{"formula": "NaBr (approximate, anion vacancy, for Br)", "source": "measured", "vacancy migration energy [kJ/mol]": 113}
{"formula": "NaCl (approximate, anion vacancy, for Cl)", "source": "measured", "vacancy migration energy [kJ/mol]": 109}